Laboratory data

Al2O3 (polycrystal, 400 K) by measurement -> thermal conductivity 26.4 W/(m K)
In (tetragonal (tI2), 298 K) by measurement -> thermal conductivity 81.6 W/(m K)
Au0.504Ag0.496 (approximate, composition from weight percent, 373 K) by measurement -> thermal conductivity 89 W/(m K)
SiO2 (amorphous, quartz glass, quartz glass, >95% SiO2, 1223 K) by measurement -> thermal conductivity 2.68 W/(m K)
Al2O3 (ceramic, 2% porosity, 150 K) by measurement -> thermal conductivity 77 W/(m K)
Nb (1400 K) by measurement -> thermal conductivity 62.8 W/(m K)
V (bcc) by measurement -> thermal conductivity 30.7 W/(m K)
Ti2AlC (211 MAX phase, 298 K) by measurement -> thermal conductivity 46 W/(m K)
Ag (99.999% pure, annealed, 150 K) by measurement -> thermal conductivity 410 W/(m K)
Pd (600 K) by measurement -> thermal conductivity 79.7 W/(m K)
Be (373 K) by measurement -> thermal conductivity 161 W/(m K)
KCr(SO4)2(H2O)12 (at 0 or 20 C) by measurement -> thermal conductivity 1.88 W/(m K)